Laboratory data

Researchers measured Cu0.706Zn0.294 (70-30 brass by weight) and found that its shear modulus is 41.4 GPa.

When Ni (polycrystal) is measured, the shear modulus is 78.6 GPa.

Researchers measured B2O3 (amorphous, glass, 523 K) and found that its shear modulus is 6.29 GPa.

Researchers measured SiC (ceramic) and found that its shear modulus is 199 GPa.